AgCl (598 K) by measurement -> linear thermal expansion coefficient 47.74 10⁻⁶/K
Yb by measurement -> linear thermal expansion coefficient 25 10⁻⁶/K
Pu (Fddd, γ, mean over phase range, on heating) by measurement -> linear thermal expansion coefficient 35.8 10⁻⁶/K
SiO2 (quartz, in the basal plane, 298 K) by measurement -> linear thermal expansion coefficient 14.3 10⁻⁶/K
AlN (ceramic, sintered) by measurement -> linear thermal expansion coefficient 5 10⁻⁶/K
Cr2O3 (R-3c, corundum, along c, 299 to 1273 K) by measurement -> linear thermal expansion coefficient 8.12 10⁻⁶/K
S (rhombic) by measurement -> linear thermal expansion coefficient 70 10⁻⁶/K
GdB6 (mean from 293 K to between 773 and 1073 K, 293 K) by measurement -> linear thermal expansion coefficient 8.7 10⁻⁶/K